| formula | interstitial migration energy [eV], measured |
|---|---|
| Fe (bcc, self-interstitial, recovery stage I, for Fe) | 0.3 |
| Al2O3 (for Al) | 2.9 |